{"formula": "Ga (along a, 298 K)", "source": "measured", "resistivity [μΩ cm]": 17.3}
{"formula": "Ti0.978Al0.022 (polycrystal, as-cast, 77.3 K)", "source": "measured", "resistivity [μΩ cm]": 32.8}